Measured properties

As measured, Ru (P63/mmc, hcp, 298 K) is found to have a heat capacity of 24.1 J/(mol K).